Measured properties

Q: What saturation magnetisation has been measured for Ho (extrapolated to 0 K, 0 K)?
A: 3.869 T.

Q: What saturation magnetisation has been measured for Co (saturation induction)?
A: 1.8 T.

Q: What saturation magnetisation has been measured for Ni?
A: 0.615 T.

Q: What saturation magnetisation has been measured for Fe80B10Zr10 (amorphous)?
A: 0.75 T.

Task: give the experimental result for Fe78Si13B9 (amorphous, melt-spun, as-quenched glass).
Answer: saturation magnetisation 1.55 T

Task: give the experimental result for BaFe12O19 (film, M-type hexaferrite, 50 nm film on Al2O3(0001), annealed 60 min).
Answer: saturation magnetisation 0.427 T

Task: give the experimental result for Ni0.6Mg0.4Fe2O4 (Fd-3m, ceramic, spinel, slowly cooled (annealed), extrapolated to 0 K, 0 K).
Answer: saturation magnetisation 0.2288 T

Task: give the experimental result for Pr1Gd2Ga0.5Fe4.5O12 (Ia-3d, garnet).
Answer: saturation magnetisation 0.0152 T

Q: What saturation magnetisation has been measured for MgFe2O4 (saturation 4piMs of ferrite sample)?
A: 0.09 T.

Task: give the experimental result for La2SrFe2CoO9 (Immm, ceramic, orthorhombic triple perovskite, 150 K).
Answer: saturation magnetisation 0.314 T

Q: What saturation magnetisation has been measured for Fe (bcc, 298 K)?
A: 2.149 T.

Q: What saturation magnetisation has been measured for BaMn2Fe16O27 (W-type hexaferrite, 300 K)?
A: 0.39 T.

Task: give the experimental result for Co0.8Cr0.2 (P63/mmc, hcp, 293 K).
Answer: saturation magnetisation 0.377 T

Task: give the experimental result for Fe3Co (298 K).
Answer: saturation magnetisation 2.504 T

Q: What saturation magnetisation has been measured for Fe69Co18B13 (amorphous, saturation induction, metallic glass, 298 K)?
A: 1.91 T.

Q: What saturation magnetisation has been measured for HoFeO3 (weak ferromagnetism of canted antiferromagnet)?
A: 0.009098 T.

Task: give the experimental result for PrFeO3 (weak ferromagnetism of canted antiferromagnet, along easy axis, along c, 298 K).
Answer: saturation magnetisation 0.0071 T

Task: give the experimental result for FeF3 (weak ferromagnetic moment, 300 K).
Answer: saturation magnetisation 0.004 T

Q: What saturation magnetisation has been measured for Pd0.99Co0.01 (extrapolated to 0 K)?
A: 0.0754 T.

Task: give the experimental result for Fe82B10Si8 (amorphous).
Answer: saturation magnetisation 1.74 T

Q: What saturation magnetisation has been measured for Mg0.95Mn0.19Fe1.86O4 (ceramic, 298 K)?
A: 0.2 T.

Q: What saturation magnetisation has been measured for Lu1Gd2Al0.6Fe4.4O12 (film, epitaxial film)?
A: 0.0202 T.

Q: What saturation magnetisation has been measured for MnFe2O4 (polycrystal)?
A: 0.485 T.

Q: What saturation magnetisation has been measured for Fe3O4 (magnetite)?
A: 0.616 T.